Laboratory data

Measurements on PbO (at 589 nm) yield a refractive index of 2.6.
Measurements on Sm(NO3)3(H2O)6 (at 589 nm, least principal value) yield a refractive index of 1.479.
Measurements on CaSiO3 (P-1, at 589 nm, wollastonite-1A, pure compound, greatest principal value) yield a refractive index of 1.632.
Measurements on Na2CO3(H2O)10 (at 589 nm, soda (natron), greatest principal value) yield a refractive index of 1.44.
Measurements on GaP (at 10600 nm) yield a refractive index of 2.956.
Measurements on Al(OH)3 (at 589 nm, gibbsite, middle principal value) yield a refractive index of 1.577.
By experiment, one obtains for NH4B5O8(H2O)4 (at 589 nm, least principal value) a refractive index of 1.427.
By experiment, one obtains for C (diamond, 298 K) a refractive index of 2.419.
By experiment, one obtains for CsCr(SO4)2(H2O)12 (at 656 nm, alum, relative to air, 279 to 285 K) a refractive index of 1.4784.
Measurements on BeAl2O4 (at 589 nm, chrysoberyl, natural alexandrite, Brazil, greatest principal value) yield a refractive index of 1.756.
Measurements on Cr2O3 (film, at 700 nm) yield a refractive index of 2.242.
By experiment, one obtains for SrLa4(SiO4)3O (P63/m, Nd-doped laser crystal, along c) a refractive index of 1.764.